Experimental results

composition & method & refractive index \\
\hline
SrF2 (cubic) & experiment & 1.442 \\
FeTeO3(OH)(H2O) (P21/c, at 589 nm, sonoraite, greatest principal value) & experiment & 2.025 \\
SrSO4 (at 589 nm, celestite, greatest principal value, 298 K) & experiment & 1.631 \\
NaAlSi3O8 (at 589 nm, albite, middle principal value) & experiment & 1.531 \\
CdSe (at 10000 nm) & experiment & 2.5 \\
Na0.4Ca0.6Al1.6Si2.4O8 (at 589 nm, plagioclase (labradorite), greatest principal value) & experiment & 1.568 \\
CaCO3 (R-3c, at 547 nm, calcite, in the basal plane, 73 K) & experiment & 1.6617 \\
CaF2 (at 600 nm, Kodak Irtran 3) & experiment & 1.434 \\
Al2(AsO4)(OH)3(H2O)3 (at 589 nm, bulachite, least principal value) & experiment & 1.54 \\
CsMnCl3 (R-3m, at 643.3 nm, I, along c) & experiment & 1.7186 \\
(KMgClSO4)4(H2O)11 (at 589 nm, kainite, greatest principal value) & experiment & 1.516 \\
Ge (far infrared (terahertz laser range), rounded value) & experiment & 4 \\
Cu2(AsO4)(OH) (at 589 nm, olivenite, Cornish specimen, middle principal value) & experiment & 1.788 \\
Na0.8Ca0.2Al1.2Si2.8O8 (at 589 nm, low-temperature plagioclase (oligoclase), greatest principal value) & experiment & 1.546 \\
BiI3 (in the basal plane) & experiment & 2.48 \\
Te (at 775 nm, in the basal plane) & experiment & 5.88 \\
CaMn(SiO4)(OH) (P212121, at 589 nm, mozartite, middle principal value) & experiment & 1.855 \\
MgAl(SO4)2F(H2O)18 (at 589 nm, wilcoxite, single value for biaxial crystal) & experiment & 1.436 \\
Fe2(SO4)3(H2O)9 (at 589 nm, coquimbite, least principal value) & experiment & 1.54 \\
CaFe2Si3O9 (at 589 nm, greatest principal value) & experiment & 1.734 \\
ThSiO4 (P21/c, at 589 nm, huttonite, least principal value) & experiment & 1.898 \\
SiO2 (amorphous, film, undoped wet thermal oxide on Si, 70-80 nm thick) & experiment & 1.48 \\
BaF2 (at emission peak, 220 or 310 nm) & experiment & 1.5 \\
Bi (at 1000 nm) & experiment & 4.5 \\